According to lab measurements, Ta2O5 has a melting point of 1870 °C.